Laboratory data

Measurements on ZrSiO4 (I41/amd, zircon, nonmetamict, 298 K) yield a density of 4.675 g/cm³.
By experiment, one obtains for CoP a density of 6.402 g/cm³.
By experiment, one obtains for Zn2(AsO4)(OH) (adamite, natural mineral) a density of 4.352 g/cm³.
By experiment, one obtains for In1.93As0.07S3 (γ-In2S3 type, trigonal, 298 K) a density of 4.67 g/cm³.
By experiment, one obtains for LiAlSiO4 (α-eucryptite, natural mineral, specific gravity) a density of 2.63 g/cm³.
By experiment, one obtains for AlN (ceramic, >99.6% purity) a density of 3.25 g/cm³.
By experiment, one obtains for Eu2SiO4 (P21/c, monoclinic, 293 K) a density of 6.67 g/cm³.
By experiment, one obtains for Ca(IO3)2 a density of 4.52 g/cm³.